Measured properties

formula, source, magnetic order
Mn3Ge, measured, antiferromagnetic
"FeSi0.5Ge0.5 (polycrystal, weak itinerant ferromagnet)", measured, ferromagnetic
SrCu0.1Ru0.9O3, measured, ferromagnetic
TbCoO3, measured, antiferromagnetic
Pb3Fe2MoO9 (cubic perovskite), measured, antiferromagnetic
PdF3 (ordered NiMnF6 type), measured, ferromagnetic
"MnVO3 (perovskite type, orthorhombic (II), some uncompensated magnetism at low temperature)", measured, antiferromagnetic
PdFe (fcc), measured, ferromagnetic
Pr0.5Sr0.5MnO3 (layered A-type), measured, antiferromagnetic
"MnBr2 (P-3m1, trigonal)", measured, antiferromagnetic
"BaNi2(PO4)2 (collinear, spins within the layers, k = 0)", measured, antiferromagnetic
EuTi0.6Nb0.4O3, measured, ferromagnetic
CsMnBr3, measured, antiferromagnetic
"Gd4.75Pr0.25Si3.2Sn0.8 (Pnma, polycrystal, Gd5Si4 type orthorhombic, observed just below Curie temperature; minor GdSi-type phase present)", measured, ferromagnetic
"LaCrO3 (perovskite, G type, parasitic ferromagnetism)", measured, antiferromagnetic
"ErGa2 (P6/mmm, AlB2 type)", measured, antiferromagnetic